Another example is HgSb4S8, with a band gap of 1.68 eV. Cs2Hg6S7 is a semiconductor whose band gap is 1.63 eV.